## MoS2 (molybdenite, calculated from X-ray cell)
Measured results
density: 5.05 g/cm³

## Ca(OCl)2 (298 K)
Measured results
density: 2.4 g/cm³

## TaS2 (1s)
Measured results
density: 7.1 g/cm³

## Gd3Ga5O12 (Cr-doped scintillator)
Measured results
density: 7.09 g/cm³

## Pb8O2Zn(OH)6(S2O3)4 (redmondite, monoclinic)
Measured results
density: 5.757 g/cm³

## Ag3Pb10Sb11S28 (owyheeite, monoclinic, calculated from X-ray cell)
Measured results
density: 5.86 g/cm³

## Pb (approximate value)
Measured results
density: 11.35 g/cm³

## Fe3O4 (magnetite, cubic)
Measured results
density: 5.2 g/cm³

## TaBe12 (ceramic, 298 K)
Measured results
density: 4.2 g/cm³

## SiO2 (amorphous, approximate, transparent fused silica)
Measured results
density: 2.2 g/cm³

## GaAs (1361 K)
Measured results
density: 5.182 g/cm³

## TiC (ceramic, face-centred cubic, theoretical density)
Measured results
density: 4.938 g/cm³

## Be (initial density of shock samples)
Measured results
density: 1.851 g/cm³

## Cu0.706Zn0.294 (Fm-3m, α (fcc))
Measured results
density: 8.53 g/cm³

## AgCuS (stromeyerite)
Measured results
density: 6.194 g/cm³

## Cu (full density reference value, 298 K)
Measured results
density: 8.96 g/cm³